Reported measurements

In the laboratory, HgTe (for Hg-Te) shows a bond length of 2.797 Å.
In the laboratory, RuSb2 (loellingite, for Sb-Sb, 298 K) shows a bond length of 2.86 Å.
According to lab measurements, Y3Fe5O12 (Ia-3d, garnet, octahedral site, for Fe-O) has a bond length of 2.019 Å.
In the laboratory, FeSiO3 (clinopyroxene, mean over M2 octahedral site, for Fe-O) shows a bond length of 2.224 Å.
According to lab measurements, NiSb (P63/mmc, NiAs type, for Ni-Sb) has a bond length of 2.62 Å.
According to lab measurements, Gd (P63/mmc, hcp, Mg type, for Gd-Gd) has a bond length of 3.6 Å.
In the laboratory, N3P3Cl6 (ring bond, for P-N) shows a bond length of 1.581 Å.
In the laboratory, MgO (mean metal-anion distance, for Mg-O) shows a bond length of 2.105 Å.
According to lab measurements, MnSiO3 (clinopyroxene, tetrahedron mean, site SiA, for Si-O) has a bond length of 1.633 Å.
In the laboratory, Zn2P2O7 (C2/c, α, shortest at Zn(A) site, for Zn-O) shows a bond length of 1.955 Å.
According to lab measurements, PbBr2 (PbCl2 type, for Pb-Br) has a bond length of 3.01 Å.
According to lab measurements, CdSe (P63mc, wurtzite, three basal bonds, for Cd-Se) has a bond length of 2.63 Å.
In the laboratory, La1.8Bi0.2Cu0.5Mn1.5O6 (Pnma, powder, orthorhombic perovskite, Mn(Cu)-O1, mixed Mn/Cu site, for Mn-O, 298 K) shows a bond length of 1.972 Å.
In the laboratory, NaY(SO4)2 (shortest Na-O distance, for Na-O) shows a bond length of 2.239 Å.
In the laboratory, La2Ni7 (P63/mmc, powder, Ce2Ni7 type, for Ni-Ni) shows a bond length of 2.44 Å.
In the laboratory, RbCl (for Rb-Cl) shows a bond length of 3.267 Å.
In the laboratory, FeTe (NiAs type, for Fe-Te) shows a bond length of 2.61 Å.
According to lab measurements, PbUO4 (Pbcm, shortest Pb-O distance, for Pb-O) has a bond length of 2.455 Å.
According to lab measurements, BaCd(PO3)4 (polymetaphosphate, mean over all PO4 tetrahedra, for P-O) has a bond length of 1.536 Å.
In the laboratory, Hg0.85S0.15Ba2CuO4.3 (P4/mmm, powder, Hg-1201 type, nominal x=0.15, as prepared, extra interstitial oxygen not counted in formula; SO4 refined as rigid regular tetrahedron, for S-O) shows a bond length of 1.574 Å.
In the laboratory, ZrTe3O8 (6-fold Zr, for Zr-O) shows a bond length of 2.017 Å.
In the laboratory, Nd0.8Sr0.2Mn0.9Co0.1O3 (Pnma, powder, orthorhombic perovskite, mixed Mn/Co site to O1, freeze-dried sample, for Mn-O) shows a bond length of 1.959 Å.
According to lab measurements, H2O (P63/mmc, ice Ih, for O-O) has a bond length of 2.76 Å.
In the laboratory, RbAmO2CO3 (mean of 12 distances, for Rb-O) shows a bond length of 3.06 Å.
According to lab measurements, Hg (rhombohedral, shorter of two distances, listed as at melting point, for Hg-Hg) has a bond length of 3.01 Å.
In the laboratory, KAlSi3O8 (orthoclase, tetrahedron mean, site T2, for Si-O) shows a bond length of 1.629 Å.
According to lab measurements, KBr (for K-Br) has a bond length of 3.29 Å.
According to lab measurements, LaFe0.95Zr0.05O3 (Pnma, powder, orthorhombic perovskite, shortest of three Fe/Zr-O distances, for Fe-O, 298 K) has a bond length of 1.9293 Å.
According to lab measurements, OsAs2 (loellingite, two of the six metal-anion bonds, for Os-As, 298 K) has a bond length of 2.452 Å.
In the laboratory, Rb2MnCl6 (Fm-3m, K2PtCl6 type, for Rb-Cl) shows a bond length of 3.483 Å.
According to lab measurements, V6O11 (mean in octahedron 3 (V5-V6), for V-O) has a bond length of 1.955 Å.
According to lab measurements, GaP (F-43m, zinc blende, for Ga-P) has a bond length of 2.359 Å.